Measured properties

| formula | bond length [Å], experimental |
|---|---|
| InBi (for In-Bi) | 3.13 |
| Ba3Ge4C2 (within [Ge4]4- units, for Ge-Ge) | 2.517 |
| NaNiO2 (C2/m, monoclinic, for Na-O) | 2.29 |
| CaBr2 (for Ca-Br) | 2.94 |
| Tm3Fe5O12 (Ia-3d, garnet, longer of two R-O distances, for Tm-O, 673 K) | 2.424 |
| SiO2 (stishovite, average distance, for Si-O) | 1.78 |
| Mg0.84Fe0.16O (Fm-3m, NaCl type, for (Mg,Fe)-O) | 2.11 |
| WO2 (monoclinic distorted rutile, shorter of two alternating metal-metal distances along chain, for W-W) | 2.48 |
| In2.9Mo15Se19 (P63/m, shortest Mo-Mo distance, within Mo triangle, for Mo-Mo) | 2.654 |
| NaF (for Na-F) | 2.31 |
| Ce2Ni7 (hP36, for Ce-Ni) | 2.83 |
| Cs2TiCl6 (cubic, for Ti-Cl) | 2.35 |
| GeO2 (quartz, tetrahedral distance, for Ge-O) | 1.74 |
| Mg(AuF6)2 (P-4, powder, for Au-F) | 1.86 |
| PbTeO3 (P41, tetragonal, shortest, for Pb-O) | 2.27 |
| Mg0.3Fe0.7SiO3 (ferrohypersthene (orthopyroxene), mean of 4 bonds, SiB site, for Si-O) | 1.637 |
| Sn2OSO4 (Sn2 site, shortest of four bonds, for Sn-O) | 2.14 |
| Mg3Al2Si3O12 (Ia-3d, pyrope garnet, shorter of two Mg-O distances, for Mg-O, 298 K) | 2.197 |
| MgNH4PO4(H2O)6 (Pmn21, struvite, Mg-O(W1), for Mg-O) | 2.108 |
| In(OH)3 (Im-3, skutterudite-type, for O-H) | 1.01 |
| LaOF (fluorite, metal-anion distance, O and F not distinguished, for La-(O,F)) | 2.492 |
| ZrSiS (for Zr-Si) | 2.82 |
| TeO2 (Pbca, tellurite (β), shortest of four Te-O distances, for Te-O) | 1.88 |
| SrBiO3 (shortest bond, larger BiO6 site, for Bi-O) | 2.281 |